| compound | saturation magnetisation [T], experimental |
|---|---|
| La0.06Lu0.39Y1.52Pb0.01Ca1.02Ge1.02Fe3.97Pt0.01O12 (film, garnet, 298 K) | 0.0145 |
| BaFe12O19 (hexagonal, 298 K) | 0.45 |
| Fe7S8 (pyrrhotite, approximate) | 0.113 |
| NiFe2O4 (Fd-3m, spinel, 290 K) | 0.339 |